Reported measurements

[lab-measured] MgH2 (rutile type, other two of the six M-X bonds, for Mg-H): bond length = 1.935 Å